Laboratory data

Q: What thermal conductivity has been measured for Al2O3 (ceramic, 99% Al2O3 seal grade, density 3792 kg/m3)?
A: 25 W/(m K).

Q: What thermal conductivity has been measured for Al (100 K)?
A: 303 W/(m K).

Q: What thermal conductivity has been measured for NbBe12 (1755 K)?
A: 33 W/(m K).

Q: What thermal conductivity has been measured for Al2O3 (ceramic, ceramic of density 3.8 g/cm3)?
A: 20 W/(m K).

Q: What thermal conductivity has been measured for UO2 (ceramic, 973 K)?
A: 3.3 W/(m K).

Q: What thermal conductivity has been measured for BAs (F-43m, zincblende, isotopically pure 11B, highest of many spots, 298 K)?
A: 1180 W/(m K).

Task: give the experimental result for Fe (Armco iron, 99.75% pure, 400 K).
Answer: thermal conductivity 66 W/(m K)

Q: What thermal conductivity has been measured for SiO2 (amorphous, film, thermally grown)?
A: 1.4 W/(m K).